Q: What pressure derivative of the bulk modulus has been measured for ZnFe2O4 (Fd-3m, franklinite, adiabatic)?
A: 4.4.

Q: What pressure derivative of the bulk modulus has been measured for ZnO (6-coordinate, high-pressure phase)?
A: 3.5.

Task: give the experimental result for Th.
Answer: pressure derivative of the bulk modulus 6.6

Task: give the experimental result for Fe2SiO4 (spinel, isothermal).
Answer: pressure derivative of the bulk modulus 4.1